Researchers measured Co (polycrystal, paramagnetic region, for Co, 1465 to 1570 K) and found that its activation energy of diffusion is 260.4 kJ/mol. When Nb0.357Ti0.643 (polycrystal, for Nb, 1223 to 1784 K) is measured, the activation energy of diffusion is 258.5 kJ/mol.